Researchers measured Fe7Si8O22(OH)2 (grunerite) and found that its formation enthalpy is -2294 kcal/mol.
Researchers measured Ag2Se (298 K) and found that its formation enthalpy is -10.4 kcal/mol.
Researchers measured LiF (298 K) and found that its formation enthalpy is -145.6 kcal/mol.
Researchers measured ZrF4 and found that its formation enthalpy is -457 kcal/mol.
Researchers measured BeSO4 (α, 298 K) and found that its formation enthalpy is -287 kcal/mol.
Researchers measured Be2SiO4 (phenacite, 298 K) and found that its formation enthalpy is -512.5 kcal/mol.
Researchers measured PbO2 (298 K) and found that its formation enthalpy is -66 kcal/mol.
When NaNO3 (soda niter) is measured, the formation enthalpy is -111.82 kcal/mol.